[measured] Mg6Cr2(CO3)(OH)16(H2O)4 (at 589 nm, stichtite, in the basal plane): refractive index = 1.5
[measured] LiTbF4 (at 589 nm, greatest principal value): refractive index = 1.5
[measured] Pb2Cl2CO3 (at 589 nm, phosgenite, along c): refractive index = 2.1
[measured] Si3N4 (at 500 nm, 298 K): refractive index = 2